In the laboratory, Ni (low-temperature limit, calorimetric) shows a Debye temperature of 450 K.
In the laboratory, KI (Fm-3m, rock salt) shows a Debye temperature of 140 K.
According to lab measurements, Al (from low-temperature T^3 heat capacity, calorimetric) has a Debye temperature of 426 K.
In the laboratory, LiF (low-temperature limit T to 0, from elastic data, elastic) shows a Debye temperature of 734 K.
In the laboratory, V (Im-3m, bcc) shows a Debye temperature of 374 K.
According to lab measurements, Bi (from specific heat at T near half the Debye temperature, calorimetric) has a Debye temperature of 120 K.
According to lab measurements, Pt (fitted where Cv is about half the Dulong-Petit value, calorimetric) has a Debye temperature of 230 K.
In the laboratory, Be (mostly from very low temperature heat capacity, calorimetric) shows a Debye temperature of 1440 K.
According to lab measurements, Au (high-temperature harmonic value, from entropy corrected to fixed volume, calorimetric) has a Debye temperature of 176 K.
According to lab measurements, B (R-3m, α-rhombohedral, 0 K) has a Debye temperature of 1430 K.
According to lab measurements, Sb (mostly from very low temperature heat capacity, calorimetric) has a Debye temperature of 211 K.
In the laboratory, Ba8Ga16Sn30 (type-VIII clathrate, calorimetric) shows a Debye temperature of 200 K.
In the laboratory, PbTe (Fm-3m, NaCl type) shows a Debye temperature of 163 K.
According to lab measurements, KF (Fm-3m, rock salt, Hill average of room-temperature elastic constants, elastic, 295 K) has a Debye temperature of 319 K.
In the laboratory, Pt (Debye-Waller temperature, extrapolated to 0 K, 0 K) shows a Debye temperature of 234 K.
In the laboratory, Mo (zero-temperature value, extrapolated from 4 K, elastic) shows a Debye temperature of 475 K.